{"formula": "Na3AlF6 (cryolite, 298 K)", "source": "measured", "density [g/cm³]": 2.95}
{"formula": "IrPS (pyrite type, 298 K)", "source": "measured", "density [g/cm³]": 9.4}
{"formula": "Cd3Pb2(SeO3)4I2(H2O) (monoclinic, calculated from X-ray cell)", "source": "measured", "density [g/cm³]": 5.746}
{"formula": "Li2MoTeO6 (P21/c, X-ray density)", "source": "measured", "density [g/cm³]": 4.548}